Reported measurements

composition & method & elastic constant C23 [GPa] \\
\hline
Mg1.84Fe0.16SiO4 (olivine) & experiment & 75.6 \\
Mg0.8Fe0.2SiO3 (orthorhombic pyroxene, 298 K) & experiment & 49.1 \\
HIO3 (orthorhombic, 293 K) & experiment & 5.5 \\
Mg1.834Fe0.166SiO4 (olivine) & experiment & 78 \\
Fe2SiO4 (fayalite, 360 K) & experiment & 94.1 \\
NaNO2 (294 K) & experiment & 17 \\
NH4LiSO4 (II, 305.15 K) & experiment & 22.8 \\
SrSO4 (celestite, 298 K) & experiment & 61.9 \\